Measured properties

## GaN
Lab-measured results
pressure slope of the gap: 42 meV/GPa